{"formula": "Pt (cold worked)", "source": "experimental", "linear thermal expansion coefficient [10⁻⁶/K]": 8.82}
{"formula": "NbC (Fm-3m, B1 (NaCl))", "source": "experimental", "linear thermal expansion coefficient [10⁻⁶/K]": 7.21}
{"formula": "Mg (P63/mmc, hcp, along c, 293 to 373 K)", "source": "experimental", "linear thermal expansion coefficient [10⁻⁶/K]": 26.4}
{"formula": "CaF2 (mean coefficient)", "source": "experimental", "linear thermal expansion coefficient [10⁻⁶/K]": 24}
{"formula": "Pt (commercial purity, 273 to 373 K)", "source": "experimental", "linear thermal expansion coefficient [10⁻⁶/K]": 9}
{"formula": "Al2O3 (ceramic, 99% pure, 293 K)", "source": "experimental", "linear thermal expansion coefficient [10⁻⁶/K]": 6.3}
{"formula": "InP (F-43m, sphalerite, 300 K)", "source": "experimental", "linear thermal expansion coefficient [10⁻⁶/K]": 4.6}
{"formula": "ZnO (1500 K)", "source": "experimental", "linear thermal expansion coefficient [10⁻⁶/K]": 8}
{"formula": "AgCl", "source": "experimental", "linear thermal expansion coefficient [10⁻⁶/K]": 31.36}
{"formula": "Cd (P63/mmc, hcp, in the basal plane, 273 to 373 K)", "source": "experimental", "linear thermal expansion coefficient [10⁻⁶/K]": 17}
{"formula": "SiC (ceramic, α, commercial sintered, density 3.07 g/cm3, 293 to 1273 K)", "source": "experimental", "linear thermal expansion coefficient [10⁻⁶/K]": 4.02}
{"formula": "HfO2 (1973 K)", "source": "experimental", "linear thermal expansion coefficient [10⁻⁶/K]": 11.2}